Reported measurements

By experiment, one obtains for C (graphene, undoped, Fermi level at Dirac point) a work function of 4.6 eV. Measurements on ZnO yield a work function of 5.2 eV. Measurements on Fe (Im-3m, (100) face, bcc) yield a work function of 4.88 eV. Measurements on W ((012) face) yield a work function of 4.46 eV. By experiment, one obtains for CaO a work function of 1.6 eV. Measurements on Nd2S3 (1500 K) yield a work function of 3.64 eV. By experiment, one obtains for Ba3Tb4O9 (thermionic, 1300 K) a work function of 2.341 eV. Measurements on W (polycrystal, bcc, mean of 9 values) yield a work function of 4.57 eV. By experiment, one obtains for Ni a work function of 5.04 eV. Measurements on Mo0.35Rh0.65 (P63/mmc, (11-24) face, ε (hcp)) yield a work function of 4.3 eV. By experiment, one obtains for ZrO2 (effective work function, 2000 K) a work function of 3.9 eV. By experiment, one obtains for Mo (approximate, surface state affects value) a work function of 4.24 eV. By experiment, one obtains for Cu ((100) face, fcc) a work function of 4.63 eV. By experiment, one obtains for YB6 (Richardson work function) a work function of 2.22 eV. Measurements on SiC (P63mc, 6H, n-type, 300 K) yield a work function of 4.7 eV. Measurements on Cs (thermionic) yield a work function of 2.14 eV.